Measured properties

When Cu is measured, the elastic constant C11 is 176.2 GPa.

Researchers measured Fe3Al (298 K) and found that its elastic constant C11 is 171 GPa.

Researchers measured (NH4)2SO4 (orthorhombic, 293 K) and found that its elastic constant C11 is 36.07 GPa.

When (PbMg0.3333Nb0.6667O3)0.67(PbTiO3)0.33 (poled, small signal) is measured, the elastic constant C11 is 115 GPa.